Pr₅Si₃ has no bandgap: it is a metal. ZnSiP₂'s bandgap is 2.1 eV. Another example is Li₂In₂SiS₆, with a bandgap of 3.61 eV. How wide is the bandgap in Ge0.8Si0.2? It's 0.86 eV. For YSi₂, the bandgap is zero. Another example is SrMg₃SiN₄, with a bandgap of 3.9 eV.